Experimental results

Experiment gives Eu2O3 (approximate) a density of 7.42 g/cm³.
Experiment gives Zn(BrO3)2(H2O)6 (Pa-3) a density of 2.566 g/cm³.
Experiment gives La3Ge1.48Se7 (calculated from X-ray cell) a density of 5.839 g/cm³.
Experiment gives Sn (white tin (β), given as specific gravity, 299 K) a density of 7.286 g/cm³.